| compound | Young's modulus [GPa], measured |
|---|---|
| Al2O3 (ceramic, density 3.90 g/cm3, 298 K) | 393 |